| composition | exciton binding energy [meV], experimental |
|---|---|
| Cu2O (Pn-3m, dipole-forbidden exciton at direct gap) | 97 |